[experimental] Al69.7Ni20.3Co10 (decagonal quasicrystal, along periodic axis, along c, 298 K): Seebeck coefficient = 1.9 μV/K
[experimental] Ca2CoO3(CoO2)1.62 (misfit layered cobaltite, undoped, metallic-like at 300 K, 300 K): Seebeck coefficient = 120 μV/K
[experimental] Bi2Te3 (film, 3.1e+19 carriers per cm³, n-type, in film plane, mixed (00l) + (015) orientation, 298 K): Seebeck coefficient = -208 μV/K
[experimental] Au (1000 K): Seebeck coefficient = 3.9 μV/K